{"formula": "PbTiO3 (tetragonal)", "source": "lab-measured", "unit cell": "a = 3.902 Å, c = 4.147 Å"}
{"formula": "TbB6 (polycrystal)", "source": "lab-measured", "unit cell": "a = 4.102 Å"}
{"formula": "Li (hexagonal)", "source": "lab-measured", "unit cell": "a = 3.111 Å"}
{"formula": "K2Zn(H2O)6(SO4)2", "source": "lab-measured", "unit cell": "a = 9.029 Å, b = 12.204 Å, c = 6.147 Å"}